Laboratory data

According to lab measurements, KCl has a thermal conductivity of 6.69 W/(m K).
According to lab measurements, K0.67Sn4.67Bi11.33Se22 (approximate value, n-type) has a thermal conductivity of 1.5 W/(m K).
According to lab measurements, Ag (800 K) has a thermal conductivity of 397 W/(m K).
According to lab measurements, Sn (300 K) has a thermal conductivity of 66.6 W/(m K).
In the laboratory, Cu0.581Ni0.419 (composition converted from weight %, 373.15 K) shows a thermal conductivity of 25.6 W/(m K).
According to lab measurements, Zn (highest-purity specimen, 100 K) has a thermal conductivity of 130 W/(m K).
According to lab measurements, Eu8Ga16Ge30 (type I clathrate, lattice part, 10 K) has a thermal conductivity of 0.22 W/(m K).
In the laboratory, Nb2N (hexagonal) shows a thermal conductivity of 8.31 W/(m K).
According to lab measurements, Al0.1Ga0.9As0.52Sb0.48 (film, lattice-matched to InP, 300 K) has a thermal conductivity of 3.2 W/(m K).
In the laboratory, C (monolayer, graphene, supported on SiO2/Si substrate, approximate value, in the basal plane) shows a thermal conductivity of 600 W/(m K).
According to lab measurements, Au (600 K) has a thermal conductivity of 298 W/(m K).
According to lab measurements, Al2O3 (typical value, 273.2 K) has a thermal conductivity of 40 W/(m K).
In the laboratory, MnO (298 K) shows a thermal conductivity of 11 W/(m K).
According to lab measurements, Te (trigonal, in the basal plane, 273 K) has a thermal conductivity of 2.08 W/(m K).
In the laboratory, Sn (foil) shows a thermal conductivity of 60 W/(m K).
In the laboratory, SiO2 (amorphous, electrically fused quartz (Type I)) shows a thermal conductivity of 1.38 W/(m K).
In the laboratory, In shows a thermal conductivity of 84 W/(m K).
According to lab measurements, AlN (ceramic, 99.7% dense, no additives, sintered 5 GPa 1800 C 50 min) has a thermal conductivity of 107.6 W/(m K).
According to lab measurements, Sn (white, 273 to 373 K) has a thermal conductivity of 62.76 W/(m K).
According to lab measurements, Co (total, at twice the Debye temperature) has a thermal conductivity of 57 W/(m K).
According to lab measurements, ZnO (P63mc, wurtzite, typical value) has a thermal conductivity of 100 W/(m K).
In the laboratory, As (300 K) shows a thermal conductivity of 35.6 W/(m K).
In the laboratory, Tl (superconducting state, typical, depends on purity, 1 K) shows a thermal conductivity of 1200 W/(m K).
In the laboratory, Ba8Ga14Si31 (2.3e+21 carriers per cm³, lattice part, 298 K) shows a thermal conductivity of 1.1 W/(m K).
According to lab measurements, C (Fd-3m, diamond, CVD) has a thermal conductivity of 900 W/(m K).
In the laboratory, Si3N4 (573 K) shows a thermal conductivity of 62.8 W/(m K).
In the laboratory, B4C (ceramic, dense, fine-grained, typical value, 1273 K) shows a thermal conductivity of 17 W/(m K).
According to lab measurements, B2O3 (amorphous, 300 K) has a thermal conductivity of 0.58 W/(m K).
In the laboratory, TiN shows a thermal conductivity of 29 W/(m K).
In the laboratory, CoSb3 (approximate, 300 K) shows a thermal conductivity of 10.3 W/(m K).
According to lab measurements, CoSb1.5Ge0.75Te0.75 (Im-3, polycrystal, skutterudite, lattice part, 298 K) has a thermal conductivity of 3.82 W/(m K).
In the laboratory, Zr (73 K) shows a thermal conductivity of 37 W/(m K).